Experimental results

- C (graphite, specific gravity at 60/60 F): density (lab-measured) 2.3 g/cm³
- UHg2 (hexagonal): density (lab-measured) 15 g/cm³
- NaAl3Si3O10(OH)2 (paragonite, approximate value): density (lab-measured) 2.9 g/cm³
- AuAgTe4 (sylvanite, from specific gravity): density (lab-measured) 8.2 g/cm³
- Mn3P: density (lab-measured) 6.7 g/cm³
- Er10(C2)2I18 (P21/c, X-ray density, 293 K): density (lab-measured) 6.2 g/cm³
- NaClO3 (298 K): density (lab-measured) 2.5 g/cm³
- TmN: density (lab-measured) 11 g/cm³
- GeTe (probably non-stoichiometric): density (lab-measured) 6.2 g/cm³
- Zn2(SeO3)Cl2 (α, orthorhombic): density (lab-measured) 3.6 g/cm³
- Ag4Sn (P63/mmc, Mg type (hP2)): density (lab-measured) 10 g/cm³
- VN0.87 (Fm-3m, powder, rock salt (B1), γ): density (lab-measured) 6.1 g/cm³
- Tm6CoGe2S14 (hexagonal, calculated from lattice parameters): density (lab-measured) 5.9 g/cm³
- BaTiO3: density (lab-measured) 6.1 g/cm³
- KCl (Fm-3m, sylvite, mineral specific gravity): density (lab-measured) 2 g/cm³
- Fe2(OH)2(SO4)2(H2O)7 (hohmannite): density (lab-measured) 2.2 g/cm³